Measured properties

As measured, MgAl2O4 (298 K) is found to have a volume thermal expansion coefficient of 19 10⁻⁶/K. Ni was studied experimentally, and its volume thermal expansion coefficient equals 38 10⁻⁶/K. As measured, CsI (Pm-3m, B2 (CsCl type)) is found to have a volume thermal expansion coefficient of 121 10⁻⁶/K. Be3Al2Si6O18 (beryl, 273 to 373 K) was studied experimentally, and its volume thermal expansion coefficient equals 1.1 10⁻⁶/K. PbBr2 (298 to 323 K) was studied experimentally, and its volume thermal expansion coefficient equals 90 10⁻⁶/K. LiAlSi2O6 (spodumene, 293 to 673 K) was studied experimentally, and its volume thermal expansion coefficient equals 13 10⁻⁶/K. As measured, Ho5Co6Sn18 (I41/acd, polycrystal, Tb5Rh6Sn18 type, 295 to 583 K) is found to have a volume thermal expansion coefficient of 34 10⁻⁶/K. As measured, Mg3Al2Si3O12 (garnet) is found to have a volume thermal expansion coefficient of 26 10⁻⁶/K. As measured, Li (Im-3m, bcc, 291 to 453 K) is found to have a volume thermal expansion coefficient of 180 10⁻⁶/K. Ga (orthorhombic, 273 to 293 K) was studied experimentally, and its volume thermal expansion coefficient equals 60 10⁻⁶/K. Bi2Te3 (solid, mean from room temperature to melting point) was studied experimentally, and its volume thermal expansion coefficient equals 42 10⁻⁶/K. As measured, Cu (fcc, solid near melting point) is found to have a volume thermal expansion coefficient of 70 10⁻⁶/K.